Experiment gives Na5Nb2Ti(Si2O7)2O2F2(Na3PO4)2 (vuonnemite, calculated from X-ray cell) a density of 3.17 g/cm³.
Experiments find that K2TiSi3O9(H2O) (P212121, powder, calculated from X-ray cell) has a density of 2.701 g/cm³.
Experiment gives KNO3 (niter) a density of 2.09 g/cm³.
Experiment gives AsS (realgar, from specific gravity of mineral) a density of 3.6 g/cm³.
Experiment gives Al2Si4O10(OH)2 (C2/c, pyrophyllite, calculated from lattice constants) a density of 2.844 g/cm³.
Experiment gives HgSe (tiemannite, cubic, 298 K) a density of 8.239 g/cm³.
Experiment gives Ba2SnSi2O7S (tetragonal, calculated from X-ray cell) a density of 4.8881 g/cm³.
Experiment gives BaAl2Si2O8 (P21/c, paracelsian, 298 K) a density of 3.34 g/cm³.
Experiment gives SrBi4Ti4O15 (Cmc21, ceramic, orthorhombic, four-layer bismuth layer structure, X-ray density) a density of 7.4456 g/cm³.
Experiments find that Gd3Al5O12 (Ia-3d, garnet) has a density of 5.95 g/cm³.
Experiment gives K2Sn4Se8 (monoclinic, calculated from X-ray cell) a density of 4.38 g/cm³.
Experiments find that Zn2(PO4)(OH) (tarbuttite, yellowish natural crystals) has a density of 4.12 g/cm³.
Experiment gives Sr (298 K) a density of 2.64 g/cm³.
Experiments find that SnO2 (P42/mnm, cassiterite, X-ray density) has a density of 6.993 g/cm³.
Experiments find that Mn2SiO4 (700 K) has a density of 4.084 g/cm³.
Experiments find that LiAlSi2O6 (spodumene) has a density of 3.2 g/cm³.